## Sr (distilled metal)
Measured results
density: 2.63 g/cm³

## Cu2O (cubic, 298 K)
Measured results
density: 6 g/cm³

## RuS2 (Pa-3, laurite, calculated from X-ray cell)
Measured results
density: 6.23 g/cm³

## BaSO4
Measured results
density: 4.45 g/cm³

## FeSO4(H2O)7 (melanterite)
Measured results
density: 1.89 g/cm³

## Zn (commercial, 0.08% Pb; printed as specific gravity)
Measured results
density: 7.14 g/cm³

## CsZnSmTe3 (orthorhombic, calculated from X-ray cell, 153 K)
Measured results
density: 5.575 g/cm³

## GaP (3.6e+17 carriers per cm³, S-doped n-type, before deformation)
Measured results
density: 4.127 g/cm³

## YbBr3
Measured results
density: 5.117 g/cm³

## Te (crystalline form)
Measured results
density: 6.25 g/cm³

## MnFe2O4 (polycrystal, X-ray density)
Measured results
density: 4.99 g/cm³

## KNaThF6 (P-3, X-ray density)
Measured results
density: 4.987 g/cm³